Reported measurements

Experiments find that Na4CdGe2S7 (monoclinic) has a unit cell of a = 7.081 Å, b = 11.901 Å, c = 15.576 Å.
Experiment gives SCl2 (orthorhombic, frozen solid, liquid at room temperature) a unit cell of a = 4.002 Å, b = 9.188 Å, c = 17.505 Å.
Experiments find that Cs2ZnSn3S8 (β, cubic) has a unit cell of a = 13.532 Å.
Experiments find that Mg2Cu (orthorhombic Cb) has a unit cell of a = 5.284 Å, b = 9.07 Å, c = 18.25 Å.
Experiments find that Fe31Gd4C2 (rhombohedral) has a unit cell of a = 8.647 Å, c = 12.461 Å.
Experiments find that RbZnMnF6 (Fd-3m, RbNiCrF6 type) has a unit cell of a = 10.14 Å.
Experiments find that Rb4PdAu2Cl12 (cubic) has a unit cell of a = 20.53 Å.
Experiment gives SnS (orthorhombic) a unit cell of a = 4.349 Å, b = 11.202 Å, c = 3.988 Å.
Experiments find that Sb2S2.55Se0.45 (powder) has a unit cell of a = 11.35 Å, b = 3.86 Å, c = 11.27 Å.
Experiments find that AlMn2B2 (AlMn2B2 type) has a unit cell of a = 2.92 Å, b = 11.08 Å, c = 2.89 Å.
Experiments find that YbNi4B (P6/mmm, 298 K) has a unit cell of c = 6.928 Å.
Experiments find that RhBi (P63/mmc, NiAs type) has a unit cell of a = 4.075 Å, c = 5.669 Å.
Experiment gives Ca(AlSi2O6)2(H2O)4 (laumontite) a unit cell of a = 14.9 Å, b = 13.17 Å, c = 7.55 Å.
Experiment gives TiAl0.3Si1.7 (ZrSi2 type) a unit cell of a = 3.59 Å, b = 13.52 Å, c = 3.59 Å.
Experiments find that Co(NH3)6Cl2 (K2PtCl6 type) has a unit cell of a = 10.1 Å.
Experiments find that Cs4(UO2)7(WO5)3O3 (monoclinic) has a unit cell of a = 8.686 Å, b = 41.896 Å, c = 10.821 Å.